composition, source, activation energy of diffusion [kJ/mol]
"Nb0.05Zr0.90Mo0.05 (polycrystal, for Zr, 1473 to 1773 K)", experimental, 207.2
"Ag (within grains, for Ag)", experimental, 193
"Zr (for Cr, 1173 to 1473 K)", experimental, 134
"ZrSiO4 (I41/amd, zircon, radiogenic 4He, various natural zircons, for He)", experimental, 168
"Co (polycrystal, paramagnetic range, for Ni, 1465 to 1570 K)", experimental, 252
"Al0.99Mg0.01 (interdiffusion, for Mg, 690 to 818 K)", experimental, 124
"Ge (for Bi, 900 to 1200 K)", experimental, 234
"Fe (γ, for Pt, 1223 to 1533 K)", experimental, 283